By experiment, one obtains for H3PO3 (298 K) a formation enthalpy of -964.4 kJ/mol. Measurements on MnO (nonstoichiometric compound, 298 K) yield a formation enthalpy of -384.9 kJ/mol.